Experimental results

Bi (film) by measurement -> thermal conductivity 5.2 W/(m K)
HfN (Fm-3m, B1) by measurement -> thermal conductivity 21.8 W/(m K)
H2 (solid, parahydrogen with low orthohydrogen content, smoothed recommended values, 7 K) by measurement -> thermal conductivity 8.3 W/(m K)
Al2O3 (100% dense, 673 K) by measurement -> thermal conductivity 13 W/(m K)
Si0.925H0.075 (amorphous, film, hydrogenated, sputtered, 0.2-1.5 um thick, 300 K) by measurement -> thermal conductivity 1.6 W/(m K)
Cu (polycrystal, hard-drawn wire, 373 K) by measurement -> thermal conductivity 380 W/(m K)
H2O (ice) by measurement -> thermal conductivity 2.34 W/(m K)
ZrO2 (ceramic, monoclinic, undoped, 373 K) by measurement -> thermal conductivity 6.2 W/(m K)
Si (polycrystal, LPCVD polysilicon) by measurement -> thermal conductivity 34 W/(m K)
C (diamond) by measurement -> thermal conductivity 800 W/(m K)
Co (1500 K) by measurement -> thermal conductivity 42.5 W/(m K)
CoSb2.85Te0.15 (polycrystal, skutterudite, total, SHS-PAS sintered, contains nanopores, 298 K) by measurement -> thermal conductivity 4.8 W/(m K)